Table 1. Forbidden gap of some solids
Material	Eg (eV)
KY(WO4)2	4.3
KCeSe4	1.59
KGd(WO4)2	4.3
KBiO3	2.04